Experimental results

Experiments find that CuAl2 (I4/mcm, C16) has a linear thermal expansion coefficient of 16.1 10⁻⁶/K.
Experiments find that Cu (purity >99.5%, 293 to 873 K) has a linear thermal expansion coefficient of 18 10⁻⁶/K.
Experiment gives InSb (270 K) a linear thermal expansion coefficient of 4.89 10⁻⁶/K.
Experiments find that Sr0.70La0.30CoO3 (in air, oxygen-deficient (O3-delta), 1073 to 1273 K) has a linear thermal expansion coefficient of 28.8 10⁻⁶/K.
Experiment gives RbHSO4 (along a, 200 K) a linear thermal expansion coefficient of 60 10⁻⁶/K.
Experiments find that Si3N4 (ceramic, pressureless sintered, typical value) has a linear thermal expansion coefficient of 3.4 10⁻⁶/K.
Experiment gives Al2O3 (ceramic, hot-pressed, typical value) a linear thermal expansion coefficient of 9 10⁻⁶/K.
Experiment gives KI (12 K) a linear thermal expansion coefficient of 1 10⁻⁶/K.
Experiments find that KI (313 K) has a linear thermal expansion coefficient of 42.65 10⁻⁶/K.
Experiment gives UN (700 K) a linear thermal expansion coefficient of 8.4 10⁻⁶/K.
Experiments find that Sc (P63/mmc, α, hcp, along a) has a linear thermal expansion coefficient of 9.3 10⁻⁶/K.
Experiments find that Yb0.25Y0.75Al3(BO3)4 (along c, 298 to 573 K) has a linear thermal expansion coefficient of 9.7 10⁻⁶/K.
Experiments find that Ca (α, 293 to 573 K) has a linear thermal expansion coefficient of 22.3 10⁻⁶/K.
Experiment gives SiO2 (hexagonal) a linear thermal expansion coefficient of 12.1 10⁻⁶/K.
Experiment gives Mo (100 K) a linear thermal expansion coefficient of 2.7 10⁻⁶/K.
Experiments find that La0.58Sr0.4Co0.2Fe0.8O3 (ceramic, in air, oxygen-deficient, 98.5% dense, 298 to 1073 K) has a linear thermal expansion coefficient of 15.5 10⁻⁶/K.
Experiments find that SiC (F-43m, 3C) has a linear thermal expansion coefficient of 3.8 10⁻⁶/K.
Experiments find that Bi2V0.85Ti0.15O5.5 (γ, oxygen-deficient (5.5-δ), 298 to 1073 K) has a linear thermal expansion coefficient of 9.93 10⁻⁶/K.
Experiments find that CoF2 (along c, 300 K) has a linear thermal expansion coefficient of 3.6 10⁻⁶/K.
Experiment gives Mg (cph) a linear thermal expansion coefficient of 26.1 10⁻⁶/K.
Experiments find that Be (P63/mmc, α, hcp, along c, 1073 K) has a linear thermal expansion coefficient of 18 10⁻⁶/K.
Experiment gives La0.9Sr0.1MnO3 (ceramic, approximate value, dense bar) a linear thermal expansion coefficient of 11 10⁻⁶/K.
Experiments find that CaFeSn(PO4)3 (powder, NZP type, along a, 298 to 1073 K) has a linear thermal expansion coefficient of -3.37 10⁻⁶/K.
Experiments find that Al2TiO5 (along b, 293 to 793 K) has a linear thermal expansion coefficient of 10.3 10⁻⁶/K.